composition	size of the valence band offset (lab-measured) [eV]
HfO2 (film, ALD oxide, InGaAs strained on GaAs, with In0.15Ga0.85As, In0.15Ga0.85As's edge is higher)	2.67
CdTe (Sn is the alpha phase, with Sn)	1.1